CeO2 (at 400 nm) by measurement -> refractive index 2.7
Na2Al2Si3O10(H2O)2 (at 589 nm, natrolite, single value for anisotropic crystal) by measurement -> refractive index 1.5
BaB2O4 (at 532 nm, along c) by measurement -> refractive index 1.6
NaNO3 (R-3c, at 589 nm, soda-niter, in the basal plane) by measurement -> refractive index 1.6